Laboratory data

- Cu2GeTe3 (against ZnTe source, for Te): isomer shift (lab-measured) 0.11 mm/s
- Li2Sn5 (relative to BaSnO3, 2d site, for Sn, 298 K): isomer shift (lab-measured) 2.36 mm/s
- Sm2Fe17N2.6 (18h site, relative to room-temperature alpha-iron, for Fe, 85 K): isomer shift (lab-measured) 0.215 mm/s
- NiTe (relative to Te, for Te, 4.2 K): isomer shift (lab-measured) -1 mm/s